Values from experiment

Mg (given as specific gravity) | experimental | density 1.7 g/cm³
NaAl3(PO4)2(OH)4 (brazilianite) | experimental | density 2.98 g/cm³
ZnVSe2O7 (monoclinic, calculated from cell) | experimental | density 4.131 g/cm³
Bi0.9Lu0.1FeO3 (ceramic, X-ray density, nominal composition, minor impurity phases present) | experimental | density 8.31 g/cm³
Mg28Ge10O48 (Pbam, directly measured density) | experimental | density 3.98 g/cm³
AgCl (cerargyrite) | experimental | density 5.6 g/cm³
C (polycrystal, graphite, stress-recrystallised pyrolytic graphite, over 99.95% dense) | experimental | density 2.266 g/cm³
RbMnF3 (298 K) | experimental | density 4.298 g/cm³